According to lab measurements, PtBr2 (298 K) has a density of 6.65 g/cm³. In the laboratory, K2Si4O9(H2O) (orthorhombic, printed as specific gravity) shows a density of 2.417 g/cm³. According to lab measurements, VI3 has a density of 5.2 g/cm³. In the laboratory, Eu3Fe5O12 (Ia-3d, garnet, theoretical density from lattice constant) shows a density of 6.276 g/cm³. In the laboratory, Os (hcp) shows a density of 22.7 g/cm³. According to lab measurements, Na2K3Ca10Al15(PO4)21(OH)7(H2O)26 (englishite, monoclinic) has a density of 2.65 g/cm³. According to lab measurements, Ca2Mg5Si8O22(OH)2 (tremolite, monoclinic) has a density of 2.98 g/cm³. According to lab measurements, ZnSnAs2 (I-42d, chalcopyrite) has a density of 5.53 g/cm³.